Experimental results

Cu (polycrystal, 298 K) by measurement -> Young's modulus 132.6 GPa
C (Fd-3m, diamond, cutting-tool material, typical value) by measurement -> Young's modulus 1020 GPa
Si (isotropic aggregate from single-crystal elastic data) by measurement -> Young's modulus 162.9 GPa
Zn (maximum over crystal directions) by measurement -> Young's modulus 124 GPa
SiO2 (amorphous) by measurement -> Young's modulus 78.1 GPa
Al2O3 (ceramic, 99% alumina) by measurement -> Young's modulus 345 GPa
W0.99Re0.01 (polycrystal, indentation modulus, unimplanted, 200-300 nm depth) by measurement -> Young's modulus 388.3 GPa
Sb (trigonal) by measurement -> Young's modulus 55 GPa
Fe3Al (DO3, listed for Cr-containing Fe3Al (about 5% Cr, minor Mo, Nb, Zr, B)) by measurement -> Young's modulus 140 GPa
Te0.21Se0.79 (amorphous) by measurement -> Young's modulus 11.54 GPa
SiO2 (amorphous, film) by measurement -> Young's modulus 66 GPa
Al2O3 (approximate) by measurement -> Young's modulus 400 GPa
Fe (approximate typical value) by measurement -> Young's modulus 190 GPa
Al2O3 (ceramic, sintered, about 5% porosity) by measurement -> Young's modulus 370 GPa
Zr (P63/mmc, α (hcp)) by measurement -> Young's modulus 99 GPa
Cr2O3 (possibly elevated) by measurement -> Young's modulus 276 GPa
TiZrNb2.33Ta2.33 (polycrystal, as-cast, arc-melted) by measurement -> Young's modulus 135 GPa
C (graphite, in the basal plane, 298 K) by measurement -> Young's modulus 1020 GPa
Ti by measurement -> Young's modulus 102.7 GPa
SiC (ceramic, α, Berkovich unloading, Poisson's ratio assumed 0.17, 298 K) by measurement -> Young's modulus 488.8 GPa
Be2C (cubic) by measurement -> Young's modulus 314 GPa
Nb4AlC3 (413 MAX phase, parallel to basal planes, in the basal plane) by measurement -> Young's modulus 365 GPa
Ta0.98O0.02 (oxygen in solution in Ta, from smoothed data) by measurement -> Young's modulus 193 GPa
SiC (ceramic, hot-pressed, 2% Al2O3 additive, Ceradyne 146A, 298 K) by measurement -> Young's modulus 463 GPa
Fe (α, 293 K) by measurement -> Young's modulus 218 GPa
(ZrO2)0.92(Y2O3)0.08 (ceramic, cubic, extrapolated to zero porosity, linear fit, 298 K) by measurement -> Young's modulus 229.85 GPa
GaAs (along [111]) by measurement -> Young's modulus 141.2 GPa
Cu (whisker, along fibre axis) by measurement -> Young's modulus 123.56 GPa
Al2O3 (ceramic, 99.7% dense, 10.2 um grains) by measurement -> Young's modulus 396 GPa
Cr (derived from reported single-crystal compliance constants, along [112]) by measurement -> Young's modulus 265 GPa
Cu0.951Zn0.049 (polycrystal, α (fcc), nominal composition, converted from wt% Zn) by measurement -> Young's modulus 127 GPa
Ca5(PO4)3OH (hydroxyapatite) by measurement -> Young's modulus 114 GPa